AlN (ceramic, hot-pressed, 298 to 873 K) was studied experimentally, and its linear thermal expansion coefficient equals 4.7 10⁻⁶/K. Al2O3 (along c, 273 to 300 K) was studied experimentally, and its linear thermal expansion coefficient equals 5.31 10⁻⁶/K. SiO2 (cristobalite, cubic, 543 to 603 K) was studied experimentally, and its linear thermal expansion coefficient equals 12 10⁻⁶/K. Al2O3 (R-3c, corundum, mean coefficient, in the basal plane) was studied experimentally, and its linear thermal expansion coefficient equals 8.3 10⁻⁶/K. As measured, Ru (P63/mmc, hexagonal close packed, 298 to 873 K) is found to have a linear thermal expansion coefficient of 7.99 10⁻⁶/K. AlN (293 K) was studied experimentally, and its linear thermal expansion coefficient equals 2.5 10⁻⁶/K. As measured, Nd0.6Sr0.4CoO3 (Pnma, ceramic, orthorhombic GdFeO3-type perovskite, average on heating in air, oxygen content 3-delta) is found to have a linear thermal expansion coefficient of 18.3 10⁻⁶/K. Pu (δ, 583 to 725 K) was studied experimentally, and its linear thermal expansion coefficient equals -8.6 10⁻⁶/K. As measured, Zn (polycrystal, hot-rolled, across the rolling direction, 293 to 373 K) is found to have a linear thermal expansion coefficient of 23 10⁻⁶/K. Ca5(PO4)3(OH) (ceramic, hydroxyapatite, sintered, approximate value) was studied experimentally, and its linear thermal expansion coefficient equals 14 10⁻⁶/K. KI (293 K) was studied experimentally, and its linear thermal expansion coefficient equals 40.2 10⁻⁶/K. AlPO4 (AlPO4-17, mean over range, average for anisotropic material, 18 to 300 K) was studied experimentally, and its linear thermal expansion coefficient equals -11.7 10⁻⁶/K. Pu (α, 298 K) was studied experimentally, and its linear thermal expansion coefficient equals 46.85 10⁻⁶/K. As measured, Ce (298 K) is found to have a linear thermal expansion coefficient of 6.3 10⁻⁶/K. As measured, SiO2 (amorphous, fused quartz, 293 K) is found to have a linear thermal expansion coefficient of 0.59 10⁻⁶/K. CeS1.4 (with 1.5 at% Hf impurity, 293 to 1273 K) was studied experimentally, and its linear thermal expansion coefficient equals 12.5 10⁻⁶/K. As measured, Ti (mean up to 100 C) is found to have a linear thermal expansion coefficient of 9.5 10⁻⁶/K. ZrC was studied experimentally, and its linear thermal expansion coefficient equals 6.84 10⁻⁶/K. AlSb (polycrystal, 103 K) was studied experimentally, and its linear thermal expansion coefficient equals 0.58 10⁻⁶/K. As measured, CaTiO3 (ceramic, perovskite, 92% dense, 298 to 1000 K) is found to have a linear thermal expansion coefficient of 10.83 10⁻⁶/K. As measured, ZnSe (cubic) is found to have a linear thermal expansion coefficient of 7.6 10⁻⁶/K. As measured, Gd2Zr2O7 is found to have a linear thermal expansion coefficient of 11.5 10⁻⁶/K. As measured, RbHSO4 (along c, 200 K) is found to have a linear thermal expansion coefficient of 49 10⁻⁶/K. As measured, PuO2 (293 K) is found to have a linear thermal expansion coefficient of 9.04 10⁻⁶/K. CdS (in the basal plane, 323 to 773 K) was studied experimentally, and its linear thermal expansion coefficient equals 5 10⁻⁶/K. As measured, ZrV2O7 (ceramic, 450 to 650 K) is found to have a linear thermal expansion coefficient of -3.91 10⁻⁶/K. As measured, Fe2TiO5 (pseudobrookite, along c) is found to have a linear thermal expansion coefficient of 3 10⁻⁶/K. As measured, Al2O3 (polycrystal, 273 to 2000 K) is found to have a linear thermal expansion coefficient of 8.58 10⁻⁶/K. In0.998Pb0.002 (along c, 300 K) was studied experimentally, and its linear thermal expansion coefficient equals -9 10⁻⁶/K. PbS (cubic, 300 K) was studied experimentally, and its linear thermal expansion coefficient equals 20.27 10⁻⁶/K. As measured, NbC is found to have a linear thermal expansion coefficient of 7.02 10⁻⁶/K. As measured, Ti (1100 K) is found to have a linear thermal expansion coefficient of 11.7 10⁻⁶/K.